Measured properties

In the laboratory, SiC (P63mc, 6H, along c) shows an electron mobility of 60 cm²/(V s).
According to lab measurements, ZnS has an electron mobility of 160 cm²/(V s).
In the laboratory, GaAs (7.7e+16 carriers per cm³, n-type, compensated, neutron-transmutation doped, annealed 830 C, Hall, 298 K) shows an electron mobility of 3960 cm²/(V s).
In the laboratory, Ba7.96Ga15.99Sn30.05 (I-43m, 4.1e+19 carriers per cm³, type-VIII clathrate, n-type, Sn flux, Hall, 300 K) shows an electron mobility of 27.43 cm²/(V s).
According to lab measurements, InN (P63mc, wurtzite, low doping, 298 K) has an electron mobility of 3200 cm²/(V s).
In the laboratory, SiC (1e+16 carriers per cm³, 4H, n-type, carriers field is donor concentration, along c) shows an electron mobility of 900 cm²/(V s).
In the laboratory, GaAs (lower conduction valley, n-type) shows an electron mobility of 8000 cm²/(V s).
In the laboratory, InP (F-43m, 1e+17 carriers per cm³, zincblende, 77 K) shows an electron mobility of 4000 cm²/(V s).
According to lab measurements, In6Sb5Te (8e+18 carriers per cm³, n-type, 300 K) has an electron mobility of 1200 cm²/(V s).
According to lab measurements, ZnSe (cubic, approximate value, 300 K) has an electron mobility of 380 cm²/(V s).
In the laboratory, GaAs (n-type, ND 2.06e15, NA 6.78e14 cm-3, Hall, 77 K) shows an electron mobility of 46300 cm²/(V s).
According to lab measurements, PbTe (highest observed value, grown by travelling heater method, 4.2 K) has an electron mobility of 8000000 cm²/(V s).